When AuSn4 (PtSn4 type) is measured, the superconducting temperature is 2.4 K.

Researchers measured La2CuO4.06 (ceramic, electrochemically oxidized at 0.7 V, dried at 100 C; oxygen content from TGA; several transitions present) and found that its superconducting temperature is 33 K.

When V3Si0.6Sn0.4 (Pm-3n, Cr3Si type) is measured, the superconducting temperature is 9.7 K.

Researchers measured TaC (Fm-3m, NaCl type) and found that its superconducting temperature is 9.2 K.